Experimental results

[lab-measured] MgO (Fm-3m, rocksalt): exciton binding energy = 145 meV
[lab-measured] ZnO (free exciton, low temperature): exciton binding energy = 67 meV
[lab-measured] ZnO (P63mc, wurtzite, C exciton): exciton binding energy = 59 meV
[lab-measured] CuInSe2: exciton binding energy = 5.1 meV